Reported measurements

Experiment gives ZnO (P63mc, film, wurtzite, Al-doped, on SrTiO3, deposited at 300 C, 300 K) a unit cell of c = 5.21 Å.
Experiment gives CaTiO3 (perovskite) a unit cell of a = 5.44 Å, b = 7.64 Å, c = 5.38 Å.
Experiments find that MgSiO3 (enstatite, 298 K) has a unit cell of a = 18.22 Å, b = 8.81 Å, c = 5.17 Å.
Experiment gives CuSO4(H2O)5 (chalcanthite) a unit cell of a = 6.12 Å, b = 10.7 Å, c = 5.97 Å.
Experiment gives NbAl3 (I4/mmm, D0_22, face-centred tetragonal cell) a unit cell of a = 5.43 Å, c = 8.58 Å.
Experiment gives Ba6Er2Al4O15 (monoclinic) a unit cell of a = 18.38 Å, b = 5.94 Å, c = 7.89 Å.
Experiments find that CuTeCl (I41/amd) has a unit cell of a = 15.61 Å, c = 4.79 Å.
Experiment gives Li3Pb (Fm-3m, β-Li3Bi type) a unit cell of a = 6.69 Å.